{"formula": "Ge (Fd-3m, diamond cubic, for P)", "source": "lab-measured", "activation energy of diffusion [eV]": 2.4934}
{"formula": "CdSe (for Se, 973 to 1273 K)", "source": "lab-measured", "activation energy of diffusion [eV]": 1.55}
{"formula": "VH0.5 (β, hydrogen jump activation energy, for H)", "source": "lab-measured", "activation energy of diffusion [eV]": 0.41}
{"formula": "Au (self-diffusion, approximate value, for Au, 559 to 1273 K)", "source": "lab-measured", "activation energy of diffusion [eV]": 1.8}
{"formula": "GaAs (neutral-vacancy component, for Se)", "source": "lab-measured", "activation energy of diffusion [eV]": 4.16}
{"formula": "Ge (for P, 873 to 1053 K)", "source": "lab-measured", "activation energy of diffusion [eV]": 3.1}
{"formula": "Si (intrinsic, tracer self-diffusion, for Si, 1320 to 1660 K)", "source": "lab-measured", "activation energy of diffusion [eV]": 5.02}
{"formula": "InSb (low concentration limit, for Cu)", "source": "lab-measured", "activation energy of diffusion [eV]": 1.08}